Laboratory data

According to lab measurements, La8Cu7O19 has a Néel temperature of 103 K.
According to lab measurements, FeGe (approximate) has a Néel temperature of 411 K.